composition, source, band gap [eV]
"KBr (Fm-3m, NaCl type)", experimental, 7.8
NaSbO3 (powder), experimental, 3.6
"SiC (F-43m, 3C, approximate)", experimental, 2.4
NaYb3GeS7 (hexagonal), experimental, 2.2
"Si (amorphous, solar-cell material, probably hydrogenated)", experimental, 1.8
"Cu2S (chalcocite, orthorhombic, direct)", experimental, 1.2
"WSe2 (monolayer, monolayer on epitaxial graphene/SiC, quasiparticle gap, scanning tunneling spectroscopy, 4 K)", experimental, 1.9
"Zn0.67Mg0.33O (film, pulsed laser deposited, at onset of MgO segregation)", experimental, 4.0
"HgI2 (direct, 298 K)", experimental, 2.1
BiOBr, experimental, 2.7
"YFeO3 (indirect, n-type)", experimental, 2.6
AlAs (0 K), experimental, 2.2
"OsSi (approximate, from intrinsic conduction, high-temperature resistivity)", experimental, 0.3
"SiC (P63mc, 6H, low temperature)", experimental, 3.0
"GaN (film, cubic, band-to-band emission peak, cathodoluminescence, 5.7 K)", experimental, 3.3
"InAs0.06Sb0.94 (film, on GaAs, lowered 13 meV by residual strain)", experimental, 0.1
"CdSe (F-43m, zincblende)", experimental, 1.7
"FeSi2 (β, direct)", experimental, 0.8
"ZnS (hexagonal, direct, 0 K)", experimental, 3.9
ZnO (bulk), experimental, 3.3
"PbTe (interband magnetoabsorption, 1.8 K)", experimental, 0.2
"GaAs (direct, Varshni Eg at 0 K, 0 K)", experimental, 1.5
"C (Fd-3m, film, diamond, high-quality polycrystalline CVD film)", experimental, 5.5
"Ar (Fm-3m, fcc)", experimental, 14.2
"SnO2 (direct but symmetry-forbidden, from optical data)", experimental, 3.6
"HgO (Pnma, montroydite)", experimental, 1.9
TiO2 (tetragonal), experimental, 3.1
"GaN (extrapolated to 0 K, 0 K)", experimental, 3.5
"InSb (direct, optical absorption edge, 298 K)", experimental, 0.2
"Ga0.64In0.36P (film, indirect, luminescence, 88 K)", experimental, 2.3
Nd2Pb4Se7 (cubic), experimental, 1.1
Fe2TiO4, experimental, 2.1